Laboratory data

composition & method & reflectance [%] \\
\hline
Ag3Pb6Sb11S24 (P21/c, at 400 nm, ramdohrite, R2, higher of two polarised values) & experiment & 43.1 \\
Sb2S3 (stibnite, green light, along c) & experiment & 44 \\
Ag (film, at 251 nm, chemically deposited, normal incidence) & experiment & 34.1 \\
Hg3CrO4S2 (P21/c, at 546 nm, edoylerite, lower of two polarisations) & experiment & 16.95 \\
InAs (at 413.3 nm, calculated from measured dielectric constants) & experiment & 41.2 \\
AgAsS2 (C2/c, at 640 nm, smithite, R1, lower polarised reflectance) & experiment & 31 \\
Ag (film, at 1060 nm, evaporated and measured in high vacuum, 298 K) & experiment & 99.4 \\
Si (at 351 nm) & experiment & 57 \\
Au0.561Ag0.439 (at 541 nm, 700 fine) & experiment & 86.2 \\
Mo (at 10000 nm) & experiment & 98.5 \\
Cu5FeS4 (at 470 nm, bornite) & experiment & 17.8 \\
PtBiTe (Pa-3, at 540 nm, maslovite) & experiment & 56.1 \\
MnS2 (Pa-3, at 640 nm, hauerite) & experiment & 22.5 \\
MnFe2O4 (at 589 nm, jacobsite) & experiment & 16.9 \\
Al (film, at 220 nm, fresh vacuum-deposited surface) & experiment & 91.5 \\
Ag2SnFeS4 (at 540 nm, hocartite, apparent extraordinary R'e, section not exactly along c) & experiment & 22.6 \\
Ag5Te3 (at 586 nm, stuetzite, natural mineral, mean over grains and orientations) & experiment & 38.2 \\
Fe0.898S (at 650 nm, hexagonal pyrrhotite, 47.3 at. % metals, in the basal plane) & experiment & 38.6 \\
Ni (at 600 nm, polished, 293 K) & experiment & 65 \\
Ni (film, at 617 nm) & experiment & 68.2 \\
Mo (at 413 nm) & experiment & 55 \\
Au (at 590.4 nm, electropolished) & experiment & 92.5 \\
NiSbS (P213, at 700 nm, ullmannite) & experiment & 47.6 \\
MnOOH (at 580 nm, manganite (γ), greatest principal value) & experiment & 20.7 \\
Se (P3121, at 640 nm, trigonal, R2, maximum of anisotropic section) & experiment & 33.3 \\
Ag5SbSe3.56S0.44 (P212121, at 580 nm, selenostephanite, R2 of anisotropic section) & experiment & 34.8 \\
GaAs (at 1060 nm, mainly polished surfaces, 298 K) & experiment & 31 \\
Ag3SbS3 (pyrargyrite, orange light) & experiment & 27 \\
CoAsS (cobaltite, white light (3050 K source), relative to pyrite 54.5%, 298 K) & experiment & 52.7 \\
CuAu (P4/mmm, at 405 nm, tetraauricupride) & experiment & 44.6 \\
Au (film, at 582 nm) & experiment & 88.2 \\
CaWO4 (I41/a, at 546 nm, scheelite, in the basal plane) & experiment & 10 \\